Another example is cobalt(II) titanate, with a band gap of 2.25 eV.

Ti3Au is a metal, with no band gap.